{"formula": "La2S3 (α (orthorhombic))", "source": "experimental", "unit cell": "a = 7.58 Å, c = 4.14 Å"}
{"formula": "Nd2Fe16CoN3 (R-3m, powder, Th2Zn17 type, 298 K)", "source": "experimental", "unit cell": "c = 12.4 Å"}
{"formula": "Mg0.8Cd0.2Fe1.96Sm0.04O4 (Fd-3m, ceramic, spinel, sintered with 2.5 wt% Bi2O3 aid)", "source": "experimental", "unit cell": "a = 8.48 Å"}
{"formula": "Ba3NiNb2O9 (P-3m1, 1:2 ordered hexagonal perovskite)", "source": "experimental", "unit cell": "a = 5.75 Å, c = 7.07 Å"}
{"formula": "U (P42/mnm, β, above 668 C)", "source": "experimental", "unit cell": "a = 10.76 Å, c = 5.66 Å"}
{"formula": "Mn3Al9Si", "source": "experimental", "unit cell": "a = 7.51 Å, c = 7.75 Å"}
{"formula": "Cu2ZnGeS4 (orthorhombic)", "source": "experimental", "unit cell": "c = 6.19 Å"}
{"formula": "K2NiF6 (Fm-3m, K2PtCl6 type)", "source": "experimental", "unit cell": "a = 8.12 Å"}